Measured properties

compound	volume thermal expansion coefficient (measured) [10⁻⁶/K]
C (Fd-3m, diamond)	3
Sn (β, 373 K)	71.4
CaAl2Si2O8 (298 K)	14
SiO2 (quartz, 298 K)	38
H2SO4(H2O) (mean over range, 195 to 273 K)	120
Ca2SiO4 (β, 300 K)	31.4
Al (293 K)	69.6
VO2 (P42/mnm, rutile, 653 K)	30.4